Experimental results

As measured, Nd (298 K) is found to have a Vickers hardness of 83 kgf/mm².
As measured, Rh (Fm-3m, fcc, annealed) is found to have a Vickers hardness of 101 kgf/mm².
As measured, Cr (polycrystal, electrolytic, arc-cast, hot worked, recrystallised above 900 C) is found to have a Vickers hardness of 130 kgf/mm².
As measured, Ni0.51Co0.49 (film, electrodeposited, fine-grained, 49 wt% Co) is found to have a Vickers hardness of 462 kgf/mm².